{"formula": "Cr (Im-3m, α, spin density wave, for Cr, 77 K)", "source": "measured", "ordered moment [μB]": 0.59}
{"formula": "Mn (I-43m, α, approximate average over sites, for Mn, 0 K)", "source": "measured", "ordered moment [μB]": 0.5}
{"formula": "PrCrO3 (orthorhombic perovskite, for Cr)", "source": "measured", "ordered moment [μB]": 2.5}
{"formula": "PrBa2Cu3O6.92 (saturation, for Pr)", "source": "measured", "ordered moment [μB]": 0.56}
{"formula": "K5V3F14 (P4/mnc, chiolite type, V(1) site, approximate, antiparallel to V(2), for V, 4.2 K)", "source": "measured", "ordered moment [μB]": 0.8}
{"formula": "CoPt (P4/mmm, CuAuI type, ordered, for Pt)", "source": "measured", "ordered moment [μB]": 0.25}
{"formula": "UPd2Al3 (hexagonal, saturation ordered moment, for U)", "source": "measured", "ordered moment [μB]": 0.85}
{"formula": "ErAu2 (I4/mmm, for Er)", "source": "measured", "ordered moment [μB]": 9.2}
{"formula": "NpC (NaCl type, for Np)", "source": "measured", "ordered moment [μB]": 2.1}
{"formula": "YBa2Cu3O6 (powder, tetragonal, maximum ordered moment per magnetic Cu, x near 0 in O6+x, for Cu)", "source": "measured", "ordered moment [μB]": 0.66}
{"formula": "La0.6Sr0.4FeO2.872 (powder, quenched from 1200 C, for Fe, 298 K)", "source": "measured", "ordered moment [μB]": 2.98}
{"formula": "Li0.1Mn0.9Se (rock salt, for Mn)", "source": "measured", "ordered moment [μB]": 4.2}